- SiC (at 248 nm): reflectance (experimental) 27 %
- Cu5FeS4 (Pbca, at 540 nm, bornite): reflectance (experimental) 21 %
- Au (film, at 404.6 nm, 95 nm thick, on quartz, 293 K): reflectance (experimental) 30 %
- VS4 (C2/c, at 580 nm, patronite, R1, minimum of anisotropic section): reflectance (experimental) 20 %
- Au (film, at 400 nm, freshly evaporated mirror coating, 293 K): reflectance (experimental) 36 %
- FeAsS (at 400 nm, arsenopyrite, along a): reflectance (experimental) 50 %
- SnS (Pnma, at 400 nm, herzenbergite, R2, higher of two polarisations): reflectance (experimental) 53 %
- CoAl (Pm-3m, at 650 nm, CsCl structure, polished and annealed, hemispherical collection, 298 K): reflectance (experimental) 52 %
- FeCr2S4 (Fd-3m, at 640 nm, daubréelite): reflectance (experimental) 32 %
- ZnS (F-43m, at 400 nm, sphalerite, natural mineral, mean of measurements, in air): reflectance (experimental) 19 %
- SiC (at 12200 nm, reststrahlen peak maximum, 298 K): reflectance (experimental) 97 %
- Cu2FeSnS4 (I-42m, at 580 nm, stannite, R2, higher of two polarised values, natural mineral): reflectance (experimental) 29 %
- NiAs (at 625 nm, nickeline, unpolarised light, mean of many measurements, polished natural mineral): reflectance (experimental) 58 %
- FeS2 (Pa-3, at 640 nm, pyrite): reflectance (experimental) 56 %
- MnO2 (P42/mnm, at 1000 nm, pyrolusite, unpolarised light, mean over natural mineral samples): reflectance (experimental) 27 %
- Cu2FeSn3S8 (rhodostannite, rounded value): reflectance (experimental) 28 %
- Fe (Im-3m, at 589 nm, bcc): reflectance (experimental) 56 %
- Ge (at 187 nm, etched surface, near-normal incidence, 300 K): reflectance (experimental) 49 %
- MnO(OH) (P21/c, at 600 nm, manganite, mean over grains, unpolarised, polished section in air): reflectance (experimental) 18 %
- Ni (film, at 10000 nm): reflectance (experimental) 98 %
- Ag (at 384 nm, 300 K): reflectance (experimental) 90 %
- Cu3AsS4 (at 464 nm, luzonite, natural mineral, As partly replaced by Sb, in the basal plane): reflectance (experimental) 25 %
- Au (film, at 1000 nm, evaporated film): reflectance (experimental) 98 %
- Ag3AuSe2 (at 640 nm, fischesserite, Rmin, average of two): reflectance (experimental) 24 %
- Ag5SbS4 (Cmc21, at 580 nm, stephanite, R1, lower polarised reflectance): reflectance (experimental) 26 %
- Pb14As6S23 (P21/m, at 700 nm, jordanite, R2, higher polarised reflectance): reflectance (experimental) 38 %
- Au (film, at 700 nm, evaporated): reflectance (experimental) 97 %
- Ag (film, at 600 nm, freshly evaporated): reflectance (experimental) 98 %
- Cu9S5 (at 580 nm, digenite, natural mineral, polished section): reflectance (experimental) 20 %
- SiO2 (at 250 nm, mainly polished surfaces, 298 K): reflectance (experimental) 6 %
- C (P63/mmc, at 420 nm, graphite, maximum): reflectance (experimental) 19 %
- AuAgTe4 (at 600 nm, sylvanite, maximum): reflectance (experimental) 62 %